{"formula": "HgS (vermilion)", "source": "lab-measured", "refractive index": 3}
{"formula": "TiO2 (film, ion-beam sputtered)", "source": "lab-measured", "refractive index": 2.4}
{"formula": "Al2O3 (at 589 nm, cation coordination 6, mean if anisotropic)", "source": "lab-measured", "refractive index": 1.8}
{"formula": "KH2PO4 (at 633 nm, zero field)", "source": "lab-measured", "refractive index": 1.5}
{"formula": "Ca3Si2O7 (at 589 nm, rankinite, middle principal value)", "source": "lab-measured", "refractive index": 1.6}
{"formula": "MgSO4(H2O)4 (at 589 nm, leonhardtite (starkeyite), middle principal value)", "source": "lab-measured", "refractive index": 1.5}
{"formula": "BaZnF4 (at 530 nm, along c)", "source": "lab-measured", "refractive index": 1.5}
{"formula": "Li2SO4(H2O) (at 589 nm, monoclinic, greatest principal value)", "source": "lab-measured", "refractive index": 1.5}
{"formula": "Pb(UO2)4(PO4)2(OH)4(H2O)7 (Cmcm, at 589 nm, renardite, middle principal value)", "source": "lab-measured", "refractive index": 1.7}
{"formula": "Ca3Fe4(OH)6(H2O)3(AsO4)4 (at 589 nm, arseniosiderite, middle principal value)", "source": "lab-measured", "refractive index": 1.9}
{"formula": "Ge (film, infrared transparent region)", "source": "lab-measured", "refractive index": 4}
{"formula": "BaTiO3 (tetragonal, in the basal plane, 293 K)", "source": "lab-measured", "refractive index": 2.3}
{"formula": "PbSbO2Cl (Cmcm, at 671 nm, nadorite, middle principal value)", "source": "lab-measured", "refractive index": 2.4}
{"formula": "RbCl (at 2000 nm)", "source": "lab-measured", "refractive index": 1.5}
{"formula": "TiO2 (infrared)", "source": "lab-measured", "refractive index": 2.4}
{"formula": "SiO2 (amorphous, at 500 nm, fused silica, wavelength approximate)", "source": "lab-measured", "refractive index": 1.5}
{"formula": "Cu(UO2)2(AsO4)2(H2O)8 (P42/n, at 589 nm, meta-zeunerite, natural crystal, varies with water content, in the basal plane)", "source": "lab-measured", "refractive index": 1.6}
{"formula": "MgO (Fm-3m, cubic, average between LO phonon and gap (n infinity), 298 K)", "source": "lab-measured", "refractive index": 1.7}
{"formula": "SnO2 (P42/mnm, at 350 nm, rutile, approximate value, in the basal plane)", "source": "lab-measured", "refractive index": 2.1}
{"formula": "MgAl2O4 (Fd-3m, ceramic, at 4000 nm, spinel)", "source": "lab-measured", "refractive index": 1.6}
{"formula": "MnWO4 (at 589 nm, huebnerite, greatest principal value)", "source": "lab-measured", "refractive index": 2.3}
{"formula": "ZnK2(CN)4 (at 589 nm, 298 K)", "source": "lab-measured", "refractive index": 1.4}
{"formula": "Mo (at 124 nm)", "source": "lab-measured", "refractive index": 0.77}
{"formula": "Na3PO4NaBO2(H2O)18 (at 589 nm, least principal value)", "source": "lab-measured", "refractive index": 1.4}